Values from experiment

| compound | longitudinal speed of sound [m/s], measured |
|---|---|
| Ag (Fm-3m, fcc, 293 K) | 3640 |
| SiO2 (amorphous, 293 K) | 5970 |